Measured properties

| formula | density [g/cm³], experimental |
|---|---|
| KAlSi3O8 (orthoclase, natural mineral) | 2.574 |
| KMg3AlSi3O10F2 (fluor-phlogopite) | 2.878 |
| AgSbS2 (miargyrite) | 5.26 |
| Sr2SiO4 (orthorhombic, 298 K) | 4.5 |
| Gd0.33Co0.67 (amorphous) | 7.5 |
| Al2O3 (sapphire) | 3.974 |
| MgSO4(H2O)7 (epsomite, printed as specific gravity) | 1.68 |
| Mo (initial density of shock-test samples) | 10.2 |
| CuFe2O4 (spinel, slow-cooled) | 5.35 |
| CsBO2 (cubic, approximate) | 3.7 |
| Ag4.8Hg1.6GeSe6 (γ, orthorhombic, calculated from X-ray cell) | 7.241 |
| MgBr2 | 3.722 |
| MgF2 (polycrystal, hot-pressed) | 3.18 |
| ZnS (F-43m, sphalerite, specific gravity, transparent natural crystal) | 4.09 |
| Ca(OH)2 (portlandite) | 2.26 |
| Sn (grey, diamond, 298 K) | 5.75 |
| HoBr3 | 4.86 |
| Pt0.892Rh0.108 (Pt-6 wt% Rh alloy) | 20.55 |
| BaS (cubic, 298 K) | 4.25 |
| Ti2PbC (211 MAX phase, theoretical density from lattice parameters) | 8.55 |
| CrLiGeO4 (spinel) | 4.72 |
| Mg(OH)2 (brucite, listed as specific gravity) | 2.39 |
| SrSO4 (celestite, printed as specific gravity) | 3.97 |
| Cs2CrO4 (Pnma, H1_6) | 4.237 |
| CaS (Fm-3m, B1) | 2.58 |
| (NH4)2SO4 (rhombic, 293 K) | 1.769 |
| Fe(UO2)2(AsO4)2(H2O)8 (metakahlerite, calculated from X-ray cell) | 3.84 |
| EuS | 5.75 |
| GeS (amorphous, 298 K) | 3.49 |
| Pu2C3 (body-centered cubic, theoretical (fully dense)) | 12.7 |
| SiC (reinforcement particles) | 3.2 |
| Ge4Bi2Te7 (trigonal, calculated from X-ray cell) | 6.989 |